HgCr2Se4's bandgap is about 0.84 eV.

PdSSe's bandgap is 0.65 eV.

Ga2Se3 (sphalerite) (E_g = 1.98 eV) is a semiconductor.

CuSe3Br is known to have a bandgap of around 2.0 eV.